[experimental] Sm3B3N6 (trigonal): unit cell = c = 6.824 Å
[experimental] Mn (β): unit cell = a = 6.303 Å
[experimental] Bi1.6Pb0.4Sr2Ca2Cu3O10 (orthorhombic): unit cell = a = 5.413 Å, b = 5.413 Å, c = 37.1 Å
[experimental] Li1.9Al10.7O17 (R-3m, film, β''-Al2O3 type, single-crystal film): unit cell = a = 5.605 Å, c = 33.67 Å